Measured properties

[measured] SrBi2Ta2O9 (film, approximate value, ferroelectric film): breakdown field = 2 MV/cm
[measured] Al2O3 (ceramic, 99.5% pure, average RMS value at 60 Hz): breakdown field = 0.095 MV/cm